compound, source, standard entropy [J/(mol K)]
Ag2CrO4 (298.15 K), measured, 218